Measurements on Ta (100 K) yield a thermal conductivity of 0.592 W/(cm K).

Measurements on Al (soft, 293 K) yield a thermal conductivity of 2.23 W/(cm K).